Laboratory data

## Fe (273 K)
Experimental results
linear thermal expansion coefficient: 11.44 10⁻⁶/K

## Al2O3 (ceramic, 99.5% pure substrate, 298 to 573 K)
Experimental results
linear thermal expansion coefficient: 6.6 10⁻⁶/K

## TiC (ceramic, 298 to 373 K)
Experimental results
linear thermal expansion coefficient: 6.5 10⁻⁶/K

## Ho (298 K)
Experimental results
linear thermal expansion coefficient: 11.2 10⁻⁶/K

## ZrScW2PO12 (polycrystal, orthorhombic, Pnca setting, along a, 303 to 873 K)
Experimental results
linear thermal expansion coefficient: -3.81 10⁻⁶/K

## Se (273 K)
Experimental results
linear thermal expansion coefficient: 43.9 10⁻⁶/K

## Al (commercial-purity 1060 aluminium)
Experimental results
linear thermal expansion coefficient: 24 10⁻⁶/K

## LaTaO4 (layered perovskite)
Experimental results
linear thermal expansion coefficient: 5.33 10⁻⁶/K

## Zr0.8Al0.2V1.8Mo0.2O7 (ceramic, cubic, range spans superstructure transition, 300 to 400 K)
Experimental results
linear thermal expansion coefficient: 15.1 10⁻⁶/K

## NH4H2PO4 (tetragonal, along c, 223 to 323 K)
Experimental results
linear thermal expansion coefficient: 4.2 10⁻⁶/K

## SiO2 (quartz, in the basal plane, 12 K)
Experimental results
linear thermal expansion coefficient: 0.069 10⁻⁶/K

## MgO (ceramic, mean, from total elongation 0-1000 °C, 273 to 1273 K)
Experimental results
linear thermal expansion coefficient: 13.9 10⁻⁶/K